According to lab measurements, Bi0.992Gd0.008NbO4 (ceramic, low-temperature orthorhombic, at 4.3 GHz, sintered at 900 C in N2) has a static permittivity of 44.
According to lab measurements, LiNbO3 (trigonal 3m, unclamped, along c) has a static permittivity of 32.
In the laboratory, LiNbO3 (at 100 kHz, along c, 298 K) shows a static permittivity of 30.
In the laboratory, KH2PO4 (tetragonal, small-signal, along c, 298 K) shows a static permittivity of 21.
According to lab measurements, KCl (long-wave electrical value) has a static permittivity of 4.8.
In the laboratory, Ta2O5 (approximate value) shows a static permittivity of 35.
According to lab measurements, CaSiO3 (ceramic, α, microwave frequency) has a static permittivity of 6.8.
In the laboratory, KNbO3 (unclamped, along c, 298 K) shows a static permittivity of 44.